Laboratory data

| formula | unit cell, lab-measured |
|---|---|
| Lu2OsB6 (powder, Y2ReB6 type) | a = 9.033 Å, b = 11.411 Å, c = 3.584 Å |
| Mo3FeSi (tetragonal) | a = 12.697 Å, c = 4.891 Å |